Laboratory data

As measured, Si (395 K) is found to have a thermal conductivity of 115 W/(m K).